| Compound | Bandgap (eV) |
|---|---|
| YbCu₂Si₂ | 0 |
| YbFe₄Sb₁₂ | 0 |